Reported measurements

Q: What density has been measured for VO2?
A: 4.654 g/cm³.

Task: give the experimental result for Na0.61K0.39AlSi3O8 (synthetic high-temperature alkali feldspar series).
Answer: density 2.573 g/cm³

Task: give the experimental result for Ru(NH3)5N2Cl2 (cubic).
Answer: density 1.82 g/cm³

Q: What density has been measured for Pb (specific gravity, commercial purity)?
A: 11.35 g/cm³.

Task: give the experimental result for KCr(SO4)2(H2O)12 (cubic, 298 K).
Answer: density 1.83 g/cm³

Task: give the experimental result for NiSb2 (Pnnm, marcasite, 298 K).
Answer: density 8.01 g/cm³

Task: give the experimental result for PbMoO4 (scheelite type).
Answer: density 6.9 g/cm³

Q: What density has been measured for BeTe?
A: 5.09 g/cm³.

Task: give the experimental result for ScN (cubic).
Answer: density 4.21 g/cm³

Q: What density has been measured for BiSCl (Pnma, 298 K)?
A: 6.04 g/cm³.

Q: What density has been measured for BaAl4Fe8O19 (P63/mmc, magnetoplumbite-type hexaferrite)?
A: 4.787 g/cm³.

Task: give the experimental result for Ge (diamond, 300 K).
Answer: density 5.3 g/cm³

Task: give the experimental result for Na2Te.
Answer: density 2.9 g/cm³

Task: give the experimental result for KHCO3 (monoclinic, 298 K).
Answer: density 2.17 g/cm³

Q: What density has been measured for Cu3AsS4 (Pmn21, enargite)?
A: 4.4 g/cm³.

Task: give the experimental result for Th2N2Bi (I4/mmm, U2N2Sb type, body-centered tetragonal, X-ray density).
Answer: density 10.3 g/cm³

Task: give the experimental result for CaCe2(CO3)3F2 (parisite, natural mineral, mixed rare earths).
Answer: density 4.32 g/cm³

Q: What density has been measured for Mg2C3?
A: 2.204 g/cm³.

Q: What density has been measured for BeAlSiO4OH (euclase)?
A: 3.12 g/cm³.

Task: give the experimental result for Cu (specific gravity, commercial purity).
Answer: density 8.91 g/cm³

Q: What density has been measured for GeO2 (tetragonal, 298 K)?
A: 6.239 g/cm³.

Q: What density has been measured for (NaAlSiO4)6(NaNO3)1.86(H2O)1.44 (P3, powder, cancrinite, directly measured density)?
A: 2.32 g/cm³.

Q: What density has been measured for Cu(NH3)2(N3)2?
A: 1.91 g/cm³.

Task: give the experimental result for Ti4S5 (P63/mmc, powder, X-ray density).
Answer: density 3.93 g/cm³